| composition | unit cell, measured |
|---|---|
| TaC0.41 (β, hexagonal) | a = 3.1 Å, c = 4.93 Å |
| PbCrO4 (crocoite) | a = 7.16 Å |
| SrSi2 (I41/amd, α-ThSi2 type) | a = 4.44 Å, c = 13.83 Å |
| Cs3BAs2 | a = 10.06 Å, b = 9.87 Å, c = 10.17 Å |